In the laboratory, CrI3 shows a Curie temperature of 60.4 K.

In the laboratory, Y3Sc0.25Fe4.75O12 shows a Curie temperature of 500 K.

In the laboratory, Mn5Ge3 (hexagonal) shows a Curie temperature of 293 K.

In the laboratory, FeBe5 (cubic) shows a Curie temperature of 75 K.

According to lab measurements, Ho (P63/mmc, cph, to conical ferromagnetic state) has a Curie temperature of 20 K.

According to lab measurements, GaV5Se9 (powder) has a Curie temperature of 21 K.

In the laboratory, PbFe12O19 (M-type hexaferrite) shows a Curie temperature of 724 K.

According to lab measurements, La2CoMnO6 (annealed) has a Curie temperature of 270 K.

In the laboratory, Ni0.54Fe0.36Mn0.1 shows a Curie temperature of 640 K.

According to lab measurements, GdFeO3 (perovskite, weak net moment of nearly antiferromagnetic Fe lattice; measured on garnet-perovskite mixture) has a Curie temperature of 678 K.

In the laboratory, Co2CrAl (Fm-3m, L2_1) shows a Curie temperature of 280 K.

In the laboratory, Fe3O4 (ferrimagnetic) shows a Curie temperature of 858 K.

In the laboratory, MnFeP0.75As0.25 (P-62m, hexagonal Fe2P type) shows a Curie temperature of 168 K.

According to lab measurements, Dy (α′, on warming) has a Curie temperature of 91.5 K.

According to lab measurements, La0.66(Pb0.67Ca0.33)0.34MnO3 has a Curie temperature of 300 K.

According to lab measurements, TbAl2 (in a field of 19 kOe) has a Curie temperature of 121 K.